Experimental results

[experimental] Fe0.9934V0.0066 (minor C, Si, Mn, 0.27% Ni impurities, 298 K): Poisson's ratio = 0.3
[experimental] Nd (polycrystal, 298 K): Poisson's ratio = 0.31